Measured properties

compound & method & static permittivity \\
\hline
Ba0.777Pb0.090Ca0.133TiO3 (ceramic, tetragonal perovskite, poled, free (constant stress), parallel to poling axis) & experiment & 450 \\
Li3BO3 (ceramic, at microwave frequency, sintered at 600 C) & experiment & 5 \\
BaTiO3 (ceramic, 3D printed by DLP, sintered) & experiment & 2762 \\
LiIO3 (α, hexagonal, neither constant stress nor constant strain, in the basal plane, 273 K) & experiment & 8.25 \\
CuCl (ZnS structure) & experiment & 7 \\
CdTe (cubic (-43m)) & experiment & 9.4 \\
NH4H2AsO4 (KH2PO4 type, clamped (constant strain), along a) & experiment & 74 \\
Al2O3 (100 Hz to 8 GHz, in the basal plane, 298 K) & experiment & 9.34 \\
C (Fd-3m, diamond, very low frequency, 293 K) & experiment & 5.68 \\
ZnO (P63mc, wurtzite, constant strain (clamped), along c) & experiment & 8.81 \\
SiO2 (amorphous, film, thermally grown) & experiment & 3.9 \\
GaAs & experiment & 12.58 \\
MgO (cubic, at 9.1 GHz) & experiment & 9 \\
CaF2 (cubic, at 17.5 GHz) & experiment & 6.844 \\
Si3N4 (ceramic, at 6 GHz, cylindrical cavity, sintered ceramic, 298 K) & experiment & 8.12 \\
AlN (ceramic, hot-pressed, at 9.3 GHz, 298 K) & experiment & 8.3 \\
AlN (approximate) & experiment & 9 \\
SrLaAlO4 (tetragonal, K2NiF4 type, one of two listed values) & experiment & 16.7 \\
Ca0.35La0.65Ti0.35Al0.65O3 (ceramic, microwave) & experiment & 37 \\
NaCl & experiment & 6.29 \\
Y2O3 (film, rf-sputtered gate insulator, 140 C process) & experiment & 14 \\
SiO2 (amorphous, fused quartz, microwave substrate, 99.9% pure) & experiment & 3.75 \\
K0.4675Na0.4675Li0.065NbO3 (ceramic) & experiment & 680 \\
Si3N4 (ceramic, pure dense) & experiment & 7.5 \\